formula & method & formation enthalpy [kJ/mol] \\
\hline
HfO2 (298 K) & experiment & -1113 \\